PbFe0.5Ta0.5O3 (perovskite, G-type) by measurement -> magnetic order antiferromagnetic
CoO (type II, k = [1/2 1/2 1/2], bulk) by measurement -> magnetic order antiferromagnetic
CrO2 (rutile or MoO2 type) by measurement -> magnetic order ferromagnetic
Tl2NiF4 (I4/mmm, tetragonal) by measurement -> magnetic order antiferromagnetic
Fe4N (described as weakly ferromagnetic) by measurement -> magnetic order ferromagnetic
FeCr2Se4 (C2/m) by measurement -> magnetic order antiferromagnetic
Dy2O2SO4 (powder) by measurement -> magnetic order antiferromagnetic
CoCO3 (canted spins, weak ferromagnetism) by measurement -> magnetic order antiferromagnetic